Experimental results

- PbTe (Fm-3m, rock salt, density-of-states, L point, approximate): electron mass (experimental) 0.26 m_e
- AlAs (F-43m, zincblende, X valley, transverse): electron mass (experimental) 0.22 m_e
- GaN (wurtzite, Gamma valley): electron mass (experimental) 0.2 m_e
- CdSe (lightly doped, 300 K): electron mass (experimental) 0.13 m_e
- Ag2S (β, cubic): electron mass (experimental) 0.24 m_e
- Ge (Fd-3m, diamond, transverse): electron mass (experimental) 0.0807 m_e
- Si (X-point minimum, low temperature, transverse): electron mass (experimental) 0.191 m_e
- CdSnP2 (density-of-states): electron mass (experimental) 0.035 m_e
- GaAs (film, 30 K): electron mass (experimental) 0.065 m_e
- Ge (transverse, 20 K): electron mass (experimental) 0.079 m_e
- GaAs (single effective value): electron mass (experimental) 0.06 m_e
- Hg0.8025Cd0.1975Te (2.3e+15 carriers per cm³, n-type, degenerate, at the Fermi level, 4.2 K): electron mass (experimental) 0.00702 m_e
- InN (F-43m, zincblende): electron mass (experimental) 0.04 m_e
- Bi0.95Sb0.05 (principal mass m3, along axis 3): electron mass (experimental) 0.0065 m_e
- GaSb (F-43m, zincblende, 295 K): electron mass (experimental) 0.041 m_e
- SnSe2 (P-3m1, trigonal): electron mass (experimental) 0.4 m_e
- AlSb (X-point minimum, transverse): electron mass (experimental) 0.23 m_e
- InP: electron mass (experimental) 0.0803 m_e
- Cd3As2 (α, density-of-states): electron mass (experimental) 0.046 m_e
- Bi0.83Sb0.17 (6.4e+14 carriers per cm³, cyclotron mass at Fermi level, L-point ellipsoid axis, along C3): electron mass (experimental) 0.055 m_e
- InP (average over x, y, z directions, 300 K): electron mass (experimental) 0.077 m_e
- InAs0.64Sb0.36 (polycrystal, 3.4e+16 carriers per cm³, 300 K): electron mass (experimental) 0.0129 m_e
- CuInSe2 (I-42d, chalcopyrite): electron mass (experimental) 0.1 m_e
- KBr (polaron): electron mass (experimental) 0.7 m_e
- RbI (Fm-3m, rock salt, band mass, not polaron mass): electron mass (experimental) 0.37 m_e
- InAs (density-of-states, per valley, 300 K): electron mass (experimental) 0.024 m_e
- GaP (F-43m, zincblende, at bottom of camel's back, longitudinal, 1 to 20 K): electron mass (experimental) 7.25 m_e
- InSb (direct-gap conduction band edge): electron mass (experimental) 0.015 m_e
- CdSe (bare mass, polaron effect removed, B parallel to c, in the basal plane): electron mass (experimental) 0.118 m_e
- Ge (conductivity mass, averaged from transverse and longitudinal masses): electron mass (experimental) 0.12 m_e
- Eu8Ga16Ge30 (Pm-3n, β, type I clathrate, n-type, deduced from transport): electron mass (experimental) 3.2 m_e
- CdS: electron mass (experimental) 0.165 m_e